Values from experiment

According to lab measurements, SrClF (at 589 nm, tetragonal, in the basal plane) has a refractive index of 1.7.

In the laboratory, Ca1.5Mn0.5SiO3(OH)2 (Pbca, at 589 nm, poldervaartite, least principal value) shows a refractive index of 1.6.

In the laboratory, LiNbO3 (at 532 nm, along c) shows a refractive index of 2.2.

In the laboratory, Pb3(CO3)2(OH)2 (pigment, average over directions, visible light) shows a refractive index of 2.

According to lab measurements, K2CrO4 (at 589 nm, tarapacaite, greatest principal value) has a refractive index of 1.7.

In the laboratory, FeCr2O4 (Fd-3m, at 589 nm, chromite) shows a refractive index of 2.1.

According to lab measurements, LiGaO2 (at 580 nm, greatest principal value) has a refractive index of 1.8.

In the laboratory, ZnGa2O4 (at 800 nm, spinel) shows a refractive index of 1.9.

In the laboratory, Si (mid-infrared) shows a refractive index of 3.5.

In the laboratory, Pt(NH3)5Cl(SO4)Cl (greatest principal value) shows a refractive index of 1.7.

In the laboratory, Zn2Fe3(AsO4)3(OH)4(H2O)10 (Cm, at 589 nm, mapimite, greatest principal value) shows a refractive index of 1.7.

According to lab measurements, Y3Al5O12 (Ia-3d, garnet Ia3d) has a refractive index of 1.8.

In the laboratory, TeO2 (at 633 nm, along c) shows a refractive index of 2.4.

In the laboratory, Ca3Al2Si3O12 (at 589 nm, grossular, weakly birefringent) shows a refractive index of 1.7.

According to lab measurements, Ca10(PO4)6(OH)2 (P63/m, at 589 nm, hydroxyapatite, along c) has a refractive index of 1.6.

In the laboratory, BeTe (at 589 nm) shows a refractive index of 2.6.